Measurements on CrF4 (298 K) yield a formation enthalpy of -286.5 kcal/mol. Measurements on AgONC (fulminate, 298 K) yield a formation enthalpy of 43 kcal/mol. Measurements on HgCl2 yield a formation enthalpy of -53.2 kcal/mol. Measurements on AuSn2 (298.15 K) yield a formation enthalpy of -10.14 kcal/mol. By experiment, one obtains for TlCl a formation enthalpy of -48.62 kcal/mol. By experiment, one obtains for CdSeO4 (298 K) a formation enthalpy of -151.3 kcal/mol. Measurements on Ni(N3)2(H2O) (298 K) yield a formation enthalpy of 45.3 kcal/mol. Measurements on NaF (Fm-3m, rock-salt) yield a formation enthalpy of -136 kcal/mol. Measurements on BaO (298 K) yield a formation enthalpy of -133.5 kcal/mol. By experiment, one obtains for CoI2 (CdI2 type, 298 K) a formation enthalpy of -21.2 kcal/mol. Measurements on ThOCl2 yield a formation enthalpy of -295.4 kcal/mol. By experiment, one obtains for CaSO4 (soluble, β) a formation enthalpy of -339.21 kcal/mol. By experiment, one obtains for BI3 a formation enthalpy of -11.3 kcal/mol. Measurements on Al2Si2O5(OH)4 (kaolinite, 298 K) yield a formation enthalpy of -979.47 kcal/mol. Measurements on NiI2 (R-3m, CdCl2 type, 298 K) yield a formation enthalpy of -23 kcal/mol. By experiment, one obtains for CoP3 (298 K) a formation enthalpy of -64 kcal/mol. By experiment, one obtains for ZrOBr2(H2O)8 (298 K) a formation enthalpy of -808.4 kcal/mol. Measurements on UOF(OH) (298 K) yield a formation enthalpy of -333.4 kcal/mol. By experiment, one obtains for Sn(OH)4 (298 K) a formation enthalpy of -265.3 kcal/mol. Measurements on TaC0.99 (recalculated with newer Ta2O5 formation heat, 298 K) yield a formation enthalpy of -32.3 kcal/mol. By experiment, one obtains for Tl2O (298 K) a formation enthalpy of -44 kcal/mol. By experiment, one obtains for Zn(OH)2 (I, stable form, 298 K) a formation enthalpy of -153.5 kcal/mol. Measurements on K2HPO4 (298 K) yield a formation enthalpy of -424 kcal/mol. By experiment, one obtains for Cr2Al11 (298 K) a formation enthalpy of -39.6 kcal/mol.